UIr₂Zn₂₀
Band gap: 0 eV

UCo₂
Band gap: 0 eV